Y5Ge3 has a band gap of 0 eV. It is a metal.

E_g(ZnGeN2) = 3.3 eV.

Consider CsGeB3O7, which has a band gap of 5.76 eV.

The band gap of GeO2 (rutile) is 4.68 eV.